Ti (P63/mmc, α, 298 K) | measured | heat capacity 25.8 J/(mol K)
Pb (mean over range, 290 to 373 K) | measured | heat capacity 26.87 J/(mol K)
Sb2S3 | measured | heat capacity 129 J/(mol K)
Pt (293 K) | measured | heat capacity 26.4 J/(mol K)
LaCrO3 (300 K) | measured | heat capacity 110.53 J/(mol K)
Fe3C (298 K) | measured | heat capacity 107.1 J/(mol K)
Cu2GeS3 (high-temperature phase, 300 K) | measured | heat capacity 151 J/(mol K)
Li (mean value, about room temperature to 100 C) | measured | heat capacity 27.3 J/(mol K)
Se (298 K) | measured | heat capacity 24.9 J/(mol K)
Nd (P63/mmc, α, double close-packed hexagonal, 298 K) | measured | heat capacity 27.41 J/(mol K)
HgCl2 | measured | heat capacity 78.24 J/(mol K)
Y (300 K) | measured | heat capacity 24.9 J/(mol K)
NaCl (Fm-3m, halite, 298 K) | measured | heat capacity 50.5 J/(mol K)
NaBH4 (298 K) | measured | heat capacity 86.8 J/(mol K)
Be (273 K) | measured | heat capacity 15.8 J/(mol K)
Sn (I41/amd, white tin, 298.15 K) | measured | heat capacity 26.15 J/(mol K)
Bi (historical 1819 measurement) | measured | heat capacity 25.2 J/(mol K)
CaTiO3 (P21/m, perovskite, monoclinic cell, 298 K) | measured | heat capacity 97.65 J/(mol K)
Ni | measured | heat capacity 26.68 J/(mol K)
SrSiO3 (298 K) | measured | heat capacity 88.5 J/(mol K)
Fe0.879Si0.121 (polycrystal, rapidly quenched, 6.5 wt% Si, 304 K) | measured | heat capacity 28.1 J/(mol K)
FeS2 (Pnnm, marcasite) | measured | heat capacity 62 J/(mol K)
Li | measured | heat capacity 23.46 J/(mol K)
Cu0.656Zn0.344 (tabulated as constant-volume specific heat, 300 K) | measured | heat capacity 24.2 J/(mol K)
W (Im-3m, A2, 273 to 293 K) | measured | heat capacity 24.6 J/(mol K)
ZnF2 (P42/mnm, rutile, 298 K) | measured | heat capacity 65.65 J/(mol K)
BaSO4 | measured | heat capacity 104.3 J/(mol K)
CsF (298 K) | measured | heat capacity 51 J/(mol K)
Pb (298.15 K) | measured | heat capacity 26.44 J/(mol K)
TaN (298 K) | measured | heat capacity 42.1 J/(mol K)
Sn (gray, 298 K) | measured | heat capacity 25.8 J/(mol K)
Pu2O3 (298.15 K) | measured | heat capacity 117 J/(mol K)